Reported measurements

| compound | superconducting temperature [K], experimental |
|---|---|
| Mo3(Se0.7Te0.3)4 (Mo3Se4 type, upper end of transition width, zero pressure) | 5.5 |
| Tl2Ba2CuO6 (tetragonal) | 95 |